RbGaGeS4
Band gap: 3.26 eV

Cs4GeP4S12
Band gap: 3.1 eV